By experiment, one obtains for TlNO3 (cubic) a melting point of 483 K.
By experiment, one obtains for GaAs a melting point of 1512 K.
By experiment, one obtains for CdO (Fm-3m, halite) a melting point of 1700 K.
Measurements on Rb3Sb (Fm-3m, β) yield a melting point of 1006 K.
By experiment, one obtains for HfO2 a melting point of 3044 K.
By experiment, one obtains for Ti (Im-3m, bcc) a melting point of 1933 K.
Measurements on Ho (hexagonal) yield a melting point of 1734 K.
By experiment, one obtains for Al6Si2O13 (mullite, incongruent) a melting point of 2103 K.
Measurements on Zn60Mg30Y10 (icosahedral quasicrystal) yield a melting point of 934 K.
By experiment, one obtains for MnBr2 a melting point of 971.15 K.
By experiment, one obtains for CaFe2O4 a melting point of 1513 K.
By experiment, one obtains for Mo (marked uncertain) a melting point of 2890 K.